Laboratory data

In the laboratory, Al2O3 (polycrystal, α, 273 to 800 K) shows a linear thermal expansion coefficient of 7.5 10⁻⁶/K. In the laboratory, GaAs0.6P0.4 (300 K) shows a linear thermal expansion coefficient of 5.9 10⁻⁶/K. In the laboratory, U3Si (293 to 1073 K) shows a linear thermal expansion coefficient of 16 10⁻⁶/K. In the laboratory, HoZn2 (along a, 293 to 1100 K) shows a linear thermal expansion coefficient of 15.7 10⁻⁶/K. In the laboratory, Na0.59K0.41AlSiO4 (nepheline, along a, 300 K) shows a linear thermal expansion coefficient of 19.5 10⁻⁶/K. According to lab measurements, CeS1.4 (with 1.5 at% Mo impurity, 293 to 1273 K) has a linear thermal expansion coefficient of 12.5 10⁻⁶/K. According to lab measurements, Ru (along c, 823 K) has a linear thermal expansion coefficient of 11.7 10⁻⁶/K. In the laboratory, Ba2B10O17 (ceramic, crystallised from pressed glass powder) shows a linear thermal expansion coefficient of 4.8 10⁻⁶/K.